Experimental results

## BaCo2Fe16O27 (P63/mmc, W-type)
Measured results
density: 5.33 g/cm³

## V3O5 (low-temperature phase, calculated from X-ray cell, 298 K)
Measured results
density: 4.72 g/cm³

## SnTe (cubic, 250 K)
Measured results
density: 6.451 g/cm³

## NaAl11O17 (P63/mmc, diaoyudaoite, measured specific gravity, natural mineral)
Measured results
density: 3.3 g/cm³

## K2AlF5 (Pbcn, K2AlF5-2, orthorhombic Pbcn, X-ray density, 293 K)
Measured results
density: 2.959 g/cm³

## K2Mg5Si12O30 (hexagonal)
Measured results
density: 2.58 g/cm³

## NaBF4 (Cmcm, ferruccite, calculated from X-ray cell)
Measured results
density: 2.507 g/cm³

## CaSO4 (anhydrite, listed as specific gravity)
Measured results
density: 3 g/cm³